Measured properties

Researchers measured GaAs ((110) face, p-type, Zn-doped, cleaved surface, local work function, 298 K) and found that its work function is 4.8 eV.